Reported measurements

ZrAl2 (P63/mmc, C14, MgZn2 type Laves phase, for Zr-Al) was studied experimentally, and its bond length equals 3.1 Å.
NiSi2 (for Ni-Si) was studied experimentally, and its bond length equals 2.3 Å.
As measured, FeN (F-43m, sphalerite (B3), for Fe-N) is found to have a bond length of 1.9 Å.
ErBO3 (C2/c, π, pseudowollastonite type, mean of four bonds, B1 site, for B-O, 293 K) was studied experimentally, and its bond length equals 1.5 Å.
MnO2 (Pnma, ramsdellite, planar oxygen, two bonds, for Mn-O) was studied experimentally, and its bond length equals 1.9 Å.
As measured, Mg0.37Fe0.63O (Fm-3m, NaCl type, for (Mg,Fe)-O) is found to have a bond length of 2.1 Å.
CsHSeO4 (mean, Se-OH bond, O is hydrogen donor and metal-coordinated, for Se-O) was studied experimentally, and its bond length equals 1.7 Å.
Sc7Cl12 (average M-M distance within the M6 cluster, for Sc-Sc) was studied experimentally, and its bond length equals 3.2 Å.
As measured, Cu2OCl2 (for Cu-O) is found to have a bond length of 1.9 Å.
As measured, Pu (Im-3m, ε, from linear fit to measured data, for Pu-Pu, 749 K) is found to have a bond length of 3.1 Å.
As measured, Pb5Sb8S17 (plagionite, shortest bond, fourth Sb site, for Sb-S) is found to have a bond length of 2.5 Å.
U (orthorhombic, for U-U, 298 K) was studied experimentally, and its bond length equals 2.8 Å.
RbN3 (I4/mcm, for N-N) was studied experimentally, and its bond length equals 1.2 Å.
Co(NH3)6ZnCl4Cl (Pnma, to Cl(3) site, shortest, for Zn-Cl) was studied experimentally, and its bond length equals 2.2 Å.
As measured, Y0.4Pr0.6Ba2Cu3O7 (orthorhombic, Cu(1)-O(4) bond, for Cu-O) is found to have a bond length of 2 Å.
BaSO4 (Pnma, baryte, mean of nearest six oxygens, for Ba-O) was studied experimentally, and its bond length equals 2.8 Å.
As measured, Ni66Y33 (amorphous, longer of two subshells, for Ni-Y) is found to have a bond length of 3 Å.
MnF3 (C2/c, powder, monoclinic, VF3 type, longest of three pairs in distorted octahedron, for Mn-F, 291 K) was studied experimentally, and its bond length equals 2.1 Å.
Al (solid, listed as at melting point, for Al-Al) was studied experimentally, and its bond length equals 2.9 Å.
As measured, H2SO4 (mean, unprotonated O, H2SO4 tetrahedra, for S-O) is found to have a bond length of 1.4 Å.
NaMnCl3 (R-3, ilmenite type, shortest of the Mn-Cl distances, for Mn-Cl) was studied experimentally, and its bond length equals 2.5 Å.
As measured, ZnIn2S4 (R3m, rhombohedral, Zn in tetrahedra, shorter distance, for Zn-S) is found to have a bond length of 2.4 Å.
RhP2 (P21/c, arsenopyrite type, short metal-metal bond, for Rh-Rh, 298 K) was studied experimentally, and its bond length equals 2.7 Å.
BaF2 (8-coordinate Ba, for Ba-F) was studied experimentally, and its bond length equals 2.7 Å.
TlCu7Se4 (I4/m, for Tl-Se) was studied experimentally, and its bond length equals 3.4 Å.
BaBiO3 (C2/m, type 1 polymorph, monoclinic I2/m, Bi2-O1 bond, for Bi-O, 298 K) was studied experimentally, and its bond length equals 2.1 Å.
TiC (Fm-3m, NaCl type, for Ti-C) was studied experimentally, and its bond length equals 2.2 Å.
Na(HSO4)(H2SO4)2 (mean S-OH, protonated O, H2SO4 tetrahedra, for S-O) was studied experimentally, and its bond length equals 1.5 Å.
LaB4 (P4/mbm, UB4 type, B(1)-B(1)', inter-octahedral along c, for B-B) was studied experimentally, and its bond length equals 1.7 Å.
BaU2O7 (I41/amd, tetragonal, linear uranyl group, for U-O) was studied experimentally, and its bond length equals 1.8 Å.
As measured, FeWO4 (P2/c, ferberite, shortest of three distances, for Fe-O) is found to have a bond length of 2.1 Å.
Dy7C2I12 (R-3, C2 unit, orientationally disordered, for C-C) was studied experimentally, and its bond length equals 1.5 Å.